formula & method & magnetic order \\
\hline
Co2SnO4 (Fd-3m, spinel, coexists with low-temperature spin-glass behaviour) & experiment & ferrimagnetic \\
Ni82Fe18 & experiment & ferromagnetic \\
Tb2O3 & experiment & antiferromagnetic \\
Tm2V2O7 (Fd-3m, pyrochlore) & experiment & ferrimagnetic \\
FePt3 (Fm-3m, disordered fcc, disordered by cold working) & experiment & ferromagnetic \\
Gd0.21Co0.79 (amorphous) & experiment & ferrimagnetic \\
NiS2 (non-collinear) & experiment & antiferromagnetic \\
MnBi2Te4 (interlayer antiferromagnetic, ferromagnetic layers) & experiment & antiferromagnetic \\
CeIn3 (ordered moment along [110]) & experiment & antiferromagnetic \\
UNi0.8Fe0.2AlH2 (hydride, approximate H content) & experiment & ferromagnetic \\
RbMnF4(H2O) (canted, weak ferromagnetism) & experiment & antiferromagnetic \\
Co2CrIn (Fm-3m, L2_1) & experiment & ferrimagnetic \\